Experimental results

Bi2Se3 (rhombohedral, 298 K) was studied experimentally, and its thermal conductivity equals 2.7 W/(m K). As measured, Be (α) is found to have a thermal conductivity of 200 W/(m K).